Q: What magnetic order has been measured for NdVO3 (perovskite, canted)?
A: antiferromagnetic.

Task: give the experimental result for UCu2Si2.
Answer: magnetic order ferromagnetic

Task: give the experimental result for Ca2MnO4 (I4/mmm, tetragonal).
Answer: magnetic order antiferromagnetic

Q: What magnetic order has been measured for NdB6 (Pm-3m, CaB6 type)?
A: antiferromagnetic.

Q: What magnetic order has been measured for MnAl (τ (f.c.t.))?
A: ferromagnetic.

Task: give the experimental result for Gd1.2Mo6S8.
Answer: magnetic order antiferromagnetic

Task: give the experimental result for Fe2O3 (R-3c, haematite, imperfect, spin-canted with weak net moment).
Answer: magnetic order antiferromagnetic

Q: What magnetic order has been measured for Na2IrO3 (zigzag arrangement)?
A: antiferromagnetic.

Task: give the experimental result for CrO2.
Answer: magnetic order ferromagnetic

Task: give the experimental result for UNiSn (powder, cubic, type-I, single k).
Answer: magnetic order antiferromagnetic

Q: What magnetic order has been measured for Cr3As2 (tetragonal)?
A: ferrimagnetic.

Q: What magnetic order has been measured for PrB4 (P4/mbm, UB4 type)?
A: ferromagnetic.

Q: What magnetic order has been measured for Mn3Pt (Pm-3m, Cu3Au type, atomically ordered)?
A: antiferromagnetic.

Task: give the experimental result for Sm1.85Ce0.15CuO4 (T' structure, Sm moments).
Answer: magnetic order antiferromagnetic

Task: give the experimental result for Pr1Gd2Ga0.5Fe4.5O12 (Ia-3d, garnet).
Answer: magnetic order ferrimagnetic

Task: give the experimental result for MnSb2O6 (metastable phase).
Answer: magnetic order antiferromagnetic